Reported measurements

Task: give the experimental result for Pa.
Answer: melting point 1596 °C

Task: give the experimental result for CoSb3 (skutterudite, incongruent, peritectic).
Answer: melting point 873 °C

Task: give the experimental result for KI (NaCl type).
Answer: melting point 686 °C

Q: What melting point has been measured for TiB (orthorhombic, incongruent, peritectic)?
A: 2180 °C.

Task: give the experimental result for Ti (approximate, commercially pure).
Answer: melting point 1670 °C

Q: What melting point has been measured for AgCl (rock salt)?
A: 456 °C.

Q: What melting point has been measured for MgCl2?
A: 717 °C.

Task: give the experimental result for NbC (face-centred cubic).
Answer: melting point 3600 °C

Q: What melting point has been measured for Cu2HgSiS4 (orthorhombic, incongruent)?
A: 859 °C.

Q: What melting point has been measured for SnBr4?
A: 31 °C.

Task: give the experimental result for Tl4MnI6 (barely congruent).
Answer: melting point 360 °C

Q: What melting point has been measured for TiIr3 (Pm-3m, L1_2, incongruent (peritectic))?
A: 2315 °C.

Task: give the experimental result for Th0.9Ge2 (Cmmm, orthorhombic).
Answer: melting point 1600 °C

Task: give the experimental result for CaMgSi2O6 (diopside).
Answer: melting point 1395 °C

Task: give the experimental result for TiAu2 (I4/mmm, MoSi2 type, congruent).
Answer: melting point 1455 °C

Task: give the experimental result for PtAl2 (incongruent).
Answer: melting point 1406 °C

Task: give the experimental result for Mg(ClO4)2(H2O)6 (in a closed tube).
Answer: melting point 193 °C

Q: What melting point has been measured for K3Nd2Cl9?
A: 615 °C.

Task: give the experimental result for Ni (whisker).
Answer: melting point 1450 °C

Q: What melting point has been measured for Mn3O4 (cubic)?
A: 1562 °C.

Task: give the experimental result for RbBr (cubic).
Answer: melting point 682 °C

Task: give the experimental result for CuAsS (lautite, incongruent).
Answer: melting point 574 °C

Task: give the experimental result for Ta2O5.
Answer: melting point 1872 °C

Task: give the experimental result for SbI3.
Answer: melting point 170 °C